BaMoO4 | experimental | melting point 1460 °C
HgIn | experimental | melting point -19.3 °C
Ta9Si2 (approximate) | experimental | melting point 2510 °C
CaI2 (P-3m1, CdI2 type) | experimental | melting point 777 °C
K3GdI6 (congruent) | experimental | melting point 579 °C
Ti | experimental | melting point 1661 °C
ZrC (cubic) | experimental | melting point 3420 °C
KBr | experimental | melting point 742 °C
H4P2O6(H2O)2 (orthorhombic) | experimental | melting point 70 °C
Cu2O | experimental | melting point 1232 °C
TaN | experimental | melting point 3093 °C
As (R-3m, rhombohedral) | experimental | melting point 814 °C
Fe3O4 (in 1 atm oxygen) | experimental | melting point 1583 °C
Ni3B (Pnma, Fe3C type) | experimental | melting point 1170 °C
Pu5Rh4 (incongruent (peritectic)) | experimental | melting point 1180 °C
H2O (ice, air-saturated water, 1 atm) | experimental | melting point 0 °C